compound, source, optical gap [eV]
"Na0.776K0.024Ba0.2Nb0.72Sb0.08Ti0.2O3 (ceramic, direct-gap Tauc extrapolation, UV-visible Tauc plot)", measured, 3.25
"NiO (film, 20 nm thick, DC sputtered at 16.67% O2, annealed in O2 at 400 °C, UV-Vis-NIR spectrophotometry, 298 K)", measured, 4.0
"Ba0.4Sr0.6TiO3 (Pm-3m, powder, cubic, UV-vis absorption)", measured, 3.07
"V2O5 (film, direct forbidden fit, electron-beam deposited at 303 K)", measured, 2.32
"TiO2 (amorphous, direct transition)", measured, 3.8
"GaAs (direct, optical absorption edge, 300 K)", measured, 1.43
"CdGeAs2 (amorphous, approximate value, optical absorption)", measured, 1.2
"Sn2S3 (Pnma, film, orthorhombic)", measured, 1.65
"SrSnO3 (film, polycrystalline film on silica, UV-vis absorption, 298 K)", measured, 4.2
"CdS (P63mc, wurtzite, direct, 300 K)", measured, 2.42
"BaTiO3 (amorphous, film, direct allowed, as deposited, 165 nm thick, predominantly amorphous, transmittance Tauc plot)", measured, 3.89
"SiC (4H, excitonic gap)", measured, 3.2
"NdVO4 (I41/amd, zircon, Urbach-tail fit of absorption edge, optical absorption, 298 K)", measured, 3.72
Sm2Ti2S2O5, measured, 2.1
"WO3 (amorphous, film, optical absorption)", measured, 3.26
"Si0.8C0.2 (amorphous, film, hydrogenated)", measured, 2.2
"ZnO (film, heavily Ga-doped, nanocrystalline, deposited at 0.41 Pa)", measured, 3.73
Cu3N (film), measured, 2.0
"ZrO2 (film, tetragonal, optical transmission)", measured, 5.7
"Si0.82H0.18 (amorphous, film, a-Si:H, 18 at% H, glow discharge, deposited at 200 C, Tauc plot)", measured, 1.87
"Si (amorphous, film, hydrogenated a-Si:H, deposited at 300 C)", measured, 1.75
KTaO3 (perovskite), measured, 3.5
CuAlSnSe4 (298 K), measured, 1.9
"Ga2O3 (film, ε, HVPE film)", measured, 4.9
"Se (film, hexagonal, annealed, crystallised, UV-VIS)", measured, 1.95
"SnO2 (film, tetragonal, direct, undoped, CVD film on glass, Tauc plot)", measured, 3.76
"CdS (film, chemical bath deposited, mixed cubic and hexagonal phases, varies with film thickness, Tauc plot)", measured, 2.43
"RuP2 (contains 0.85 wt% Sn from flux, optical absorption edge, 298 K)", measured, 0.8
"LiYF4 (I41/a, absorption edge of 0.5 mm thick Nd-doped crystal, thickness dependent, VUV absorption)", measured, 10.77
"TeO2 (amorphous, film, pure tellurite glass, UV optical absorption)", measured, 3.79
"Bi2Te3 (p-type, optical transmission and reflection)", measured, 0.14
"ZnO (film, doped with 1% Al)", measured, 3.32